| formula | Vickers hardness [GPa], measured |
|---|---|
| C (diamond) | 130 |